When WC is measured, the microindentation hardness is 23 GPa. Researchers measured Mo2B5 and found that its microindentation hardness is 23.5 GPa. Researchers measured Co2B (0.5 N load, 298 K) and found that its microindentation hardness is 11.3 GPa. When TiC is measured, the microindentation hardness is 28 GPa. When NbN (cubic, 298 K) is measured, the microindentation hardness is 11 GPa. Researchers measured W2B (film, 100 g load, boride layer grown on metal at 1300 C for 5 h) and found that its microindentation hardness is 22 GPa. Researchers measured ReB2 (100 g load, low-load value) and found that its microindentation hardness is 40 GPa. When CdGeP2 is measured, the microindentation hardness is 8.338 GPa.